Experimental results

When FeSiO3 (ferrosilite (orthorhombic pyroxene), 298 K) is measured, the density is 4.002 g/cm³. Researchers measured NaAlSi3O8 (low albite) and found that its density is 2.621 g/cm³.